Reported measurements

compound	elastic constant C44 (experimental) [GPa]
Re (P63/mmc, hcp, adiabatic, 298 K)	161
Au0.9028Ni0.0972 (Fm-3m, A1, adiabatic, 298 K)	45
Co (hexagonal, 298 K)	76
TiO2 (P42/mnm, rutile, 373 K)	123
CsBr (Pm-3m, CsCl structure, adiabatic, 298 K)	7.5
Mg0.75Fe0.36Al1.90O4 (spinel (pleonaste))	144
SiO2 (β-quartz)	36
KNbO3	74
NH4Br (solid, 260 K)	7.7
Al	32
Cu0.9231Si0.0769	74
GaAs (heavily doped p-type, adiabatic, 300 K)	59